compound	elastic constant C22 (experimental) [GPa]
MgSiO3 (perovskite)	528
Ni2SiO4 (olivine, 298 K)	238
Mn2SiO4 (olivine, 298 K)	166
Mg0.8Fe0.2SiO3 (orthorhombic pyroxene, 298 K)	160